Laboratory data

Researchers measured Y2O3 (approximate value) and found that its static permittivity is 15.

When Mg0.5Ni1.5SiO4 (Pnma, ceramic, olivine, microwave frequency, 95.9% dense) is measured, the static permittivity is 6.91.

When Ba2NaNb5O15 (constant stress (free), along c, 296 K) is measured, the static permittivity is 51.

Researchers measured Ca0.7La0.3Ti0.7Ga0.3O3 (ceramic, microwave frequency) and found that its static permittivity is 52.

Researchers measured TiO2 (microwave substrate) and found that its static permittivity is 85.

Researchers measured PbZrO3 (ceramic, orthorhombic, approximate value, 298 K) and found that its static permittivity is 80.

When BN (polycrystal, cubic, hot-pressed compact of crystallites, 298 K) is measured, the static permittivity is 7.1.

Researchers measured LiNbO3 (film, polycrystalline, random grain orientation, RF magnetron sputtered on n-Si) and found that its static permittivity is 29.

When Ba4.2(Sm0.9La0.1)9.2Ti18O54 (ceramic, at microwave frequency) is measured, the static permittivity is 84.

When HIO3 (orthorhombic, free (constant stress), along c) is measured, the static permittivity is 6.9.

When MgO (298 K) is measured, the static permittivity is 9.7.

When Ba0.90Sr0.10TiO3 (ceramic) is measured, the static permittivity is 1088.